Measurements on V6O13 (high-temperature monoclinic, 298 K) yield a unit cell of a = 11.921 Å, b = 3.681 Å, c = 10.147 Å.
By experiment, one obtains for Pr2AgIn3 (P63/mmc, polycrystal, CaIn2 type, 298 K) a unit cell of a = 4.872 Å, c = 7.594 Å.
Measurements on Fe (Im-3m, α (bcc), 298 K) yield a unit cell of a = 2.866 Å.
By experiment, one obtains for Zn5Co2Ta2O12 (Fd-3m, spinel) a unit cell of a = 8.585 Å.
By experiment, one obtains for Cu8GeS6 (β, cubic) a unit cell of a = 9.909 Å.
By experiment, one obtains for Ni50.9Mn23.4Ga25.7 (298 K) a unit cell of a = 5.8 Å.
Measurements on Ba (cubic) yield a unit cell of a = 5.019 Å.
Measurements on MnB (B27 (FeB type)) yield a unit cell of a = 5.562 Å, b = 2.976 Å, c = 4.146 Å.